Reported measurements

formula, source, linear thermal expansion coefficient [10⁻⁶/K]
"PbS (Fm-3m, rock-salt, 300 K)", measured, 20